[measured] Hg0.68Cd0.32Te (p-type, with Cr): Schottky barrier for holes = 0.272 eV
[measured] Si (p-type, with MoSi2): Schottky barrier for holes = 0.47 eV
[measured] AlSb (p-type, with Pt): Schottky barrier for holes = 0.58 eV
[measured] Si ((100) face, p-type, with Ti): Schottky barrier for holes = 0.6 eV
[measured] SiC (P63mc, 6H, p-type, annealed at 500-900 C, with CoSi2): Schottky barrier for holes = 1.41 eV
[measured] SiC (P63mc, (0001) face, 4H, laterally homogeneous, extrapolated to n=1, with Ti): Schottky barrier for holes = 2.08 eV
[measured] BP (with Au, 300 K): Schottky barrier for holes = 0.87 eV
[measured] SiC (P63mc, 1.2e+16 carriers per cm³, 4H, p-type, with Ni, 300 K): Schottky barrier for holes = 1.56 eV
[measured] GaN (film, Ni/Au contact annealed in O2 at 550 C, Mg-doped p-GaN on AlGaN heterostructure, patterned sapphire substrate, with Ni): Schottky barrier for holes = 0.54 eV
[measured] InP ((100) face, p-type, chemically etched surface, with Al, 300 K): Schottky barrier for holes = 1.12 eV
[measured] Si ((111) face, p-type, epitaxial type A, 7-fold interface, with NiSi2): Schottky barrier for holes = 0.47 eV
[measured] Si (p-type, (100) and (111) substrates, with CoSi2): Schottky barrier for holes = 0.405 eV
[measured] GaN (p-type; sputtered Ti-Si-C film annealed at 1073 K to form Ti3SiC2, with Ti3SiC2): Schottky barrier for holes = 0.7 eV
[measured] SiC (P63mc, 4H, p-type, with Au, 300 K): Schottky barrier for holes = 1.57 eV
[measured] Si (p-type, thin PtSi film, detector array, with PtSi): Schottky barrier for holes = 0.23 eV
[measured] Ge (interface Fermi level above valence band maximum, with Au): Schottky barrier for holes = 0.07 eV
[measured] GaTe ((0001) face, laterally homogeneous contact, with Al): Schottky barrier for holes = 0.72 eV
[measured] PbTe (p-type, with In): Schottky barrier for holes = 0.263 eV
[measured] Si (p-type Si, infrared detector diode, with IrSi): Schottky barrier for holes = 0.152 eV
[measured] Si (p-type, with WSi2): Schottky barrier for holes = 0.44 eV
[measured] Si (p-type, with Ti): Schottky barrier for holes = 0.61 eV
[measured] Si (p-type, with TiSi2): Schottky barrier for holes = 0.51 eV
[measured] Si (Gd/Si interface reacted by annealing at 350 C, with GdSi2): Schottky barrier for holes = 0.7 eV
[measured] Si (p-type, with Al): Schottky barrier for holes = 0.42 eV